The bandgap of PdSn2 is 0 eV, as it is metallic. URuSn has no bandgap: it is a metal. Cs2CdSn3Se8 has a bandgap of approximately 2.16 eV. The bandgap of zinc tin diarsenide is 0.7 eV.